Measured properties

AlN was studied experimentally, and its zone-centre TO phonon equals 20 THz. FeO (Fm-3m, rocksalt, nonstoichiometric Fe1-xO) was studied experimentally, and its zone-centre TO phonon equals 8.7 THz. C was studied experimentally, and its zone-centre TO phonon equals 39.96 THz. CdTe (F-43m, zinc blende, enriched in 114Cd, 300 K) was studied experimentally, and its zone-centre TO phonon equals 4.2 THz. CdSe was studied experimentally, and its zone-centre TO phonon equals 5.13 THz. RbBr (Fm-3m, NaCl type) was studied experimentally, and its zone-centre TO phonon equals 2.64 THz. As measured, ZnTe is found to have a zone-centre TO phonon of 5.47 THz. As measured, CsCl (Pm-3m, CsCl type) is found to have a zone-centre TO phonon of 2.95 THz. As measured, Si (zone-centre optical phonon) is found to have a zone-centre TO phonon of 15.5 THz. Sn (α (diamond type)) was studied experimentally, and its zone-centre TO phonon equals 6 THz. As measured, GaP (given as lowest phonon mode) is found to have a zone-centre TO phonon of 11 THz. MgO (Fm-3m, film, rock salt, 300 K) was studied experimentally, and its zone-centre TO phonon equals 12.05 THz. C (Fd-3m, diamond, TO and LO degenerate at zone centre, 300 K) was studied experimentally, and its zone-centre TO phonon equals 39.9 THz. As measured, Ge (Fd-3m, diamond) is found to have a zone-centre TO phonon of 9.12 THz. As measured, C (Fd-3m, diamond, degenerate LO-TO mode) is found to have a zone-centre TO phonon of 39.9 THz.